formula & method & refractive index \\
\hline
Pb5(AsO4)3Cl (at 589 nm, mimetite, single value for anisotropic crystal) & experiment & 2.14 \\
SiO2 (amorphous, at 800 nm, fused silica) & experiment & 1.453 \\
CaSO4 (at 589 nm, uniaxial form, along c) & experiment & 1.548 \\
CaCO3(H2O)6 (at 589 nm, ikaite, approximate, least principal value) & experiment & 1.455 \\
LiAlSi4O10 (P2/c, at 589 nm, petalite, middle principal value) & experiment & 1.511 \\
SiO2 (at 8200 nm, quartz, in the basal plane) & experiment & 0.14154 \\
Al2SiO5 (at 589 nm, kyanite, single mean value for anisotropic crystal) & experiment & 1.72 \\
Gd(BrO3)3(H2O)9 (at 486 nm, hexagonal, in the basal plane) & experiment & 1.614 \\
CaF2 (infrared) & experiment & 1.28 \\
CaV6O16(H2O)9 (P21/m, at 589 nm, hewettite, greatest principal value) & experiment & 2.35 \\
Mn2SiO4 (at 589 nm, tephroite, middle principal value) & experiment & 1.797 \\
Cu (film, at 10250 nm, evaporated copper) & experiment & 11 \\
As2S3 (amorphous) & experiment & 2.61 \\
AlCl3(H2O)6 (at 589 nm, along c, 298 K) & experiment & 1.507 \\
Al2O3 (R-3c, at 587.6 nm, ruby, ruby, 0.05 wt% Cr, in the basal plane, 295 K) & experiment & 1.7682 \\
SiO2 (amorphous, film, at 900 nm, rf-sputtered) & experiment & 1.47 \\